Laboratory data

## K0.46305Na0.46305Li0.0539Ag0.02Nb0.98Sb0.02O3 (ceramic, perovskite)
Experimental results
ferroelectric Curie temperature: 430 °C